compound & method & Curie temperature [K] \\
\hline
TlFeF3 (approximate) & experiment & 77 \\
U(Ni0.1Cu0.9)2Ge2 (I4/mmm, ThCr2Si2 type) & experiment & 115 \\
Fe0.941V0.059 & experiment & 1088 \\
GdCo2 (Laves phase, approximate) & experiment & 400 \\
Y3Sc0.25Fe4.75O12 (garnet) & experiment & 500 \\
BaFe10.96Ir0.52Zn0.52O19 & experiment & 560 \\
NdFe4B4 (R1+eFe4B4 tetragonal (eta phase), approximate formula, slight rare-earth excess) & experiment & 16 \\
DyAl2 (in 19 kOe field) & experiment & 70 \\
Ni3Al (Pm-3m, polycrystal, L1_2, approximate value) & experiment & 40 \\
GdNi1.85Fe0.15 (Fd-3m, MgCu2 type) & experiment & 217 \\
La0.67Ba0.33Mn0.95Ti0.05O3 (powder, unstressed) & experiment & 264 \\
Rb2AgF4 (approximate) & experiment & 20 \\
La2SrFe2CoO9 (Immm, polycrystal, orthorhombic perovskite, approximate, from magnetization at 50 Oe) & experiment & 260 \\
TiCrIr2B2 & experiment & 275 \\
Cr0.3Pt0.7 (ordered alloy) & experiment & 687 \\
YCo2.5Ni2.5 (P6/mmm, CaCu5 type) & experiment & 440 \\
EuFe2P2 (I4/mmm, ThCr2Si2 type, Eu sublattice, Fe non-magnetic, for Eu) & experiment & 29 \\
Fe0.69Ga1.37O3 (amorphous, ferromagnetic) & experiment & 155 \\
Tb (P63/mmc, helical antiferromagnet above this temperature) & experiment & 216 \\
Mn5Ge3 & experiment & 293 \\
Pt0.498Ni0.502 & experiment & 100 \\
La0.67Sr0.33MnO3 (film, oxygen stoichiometric) & experiment & 352 \\
Mn0.6Zn0.4Fe2O4 & experiment & 414 \\
Fe0.04Pd0.96 (hydrogen-free) & experiment & 106 \\